Values from experiment

- InN (film, 1e+18 carriers per cm³, typical high-quality epitaxial film, n-type, 298 K): electron mobility (measured) 2000 cm²/(V s)